Reported measurements

## NiGa2O4 (Ga 2p3/2, for Ga)
Experimental results
core-level binding energy: 1118.4 eV

## Bi2MoO6 (powder, orthorhombic, 4f7/2, Bi3+, oxygen-deficient sample, C 1s at 284.8 eV, for Bi)
Experimental results
core-level binding energy: 159.08 eV

## TlBr (4f7/2, for Tl)
Experimental results
core-level binding energy: 120.5 eV

## U (4p3/2, for U)
Experimental results
core-level binding energy: 1043 eV

## Zr (3s1/2, for Zr)
Experimental results
core-level binding energy: 431 eV

## Ga2O3 (film, 1s, film grown by photoelectrochemical oxidation of GaN, trace P, for O)
Experimental results
core-level binding energy: 530.8 eV

## WO3 (film, O 1s, structural oxygen, approximate position, oxygen-deficient film on TiO2(001) heated in 100 mTorr O2, for O)
Experimental results
core-level binding energy: 530.5 eV

## Ca (2p1/2, relative to Fermi level, for Ca)
Experimental results
core-level binding energy: 350 eV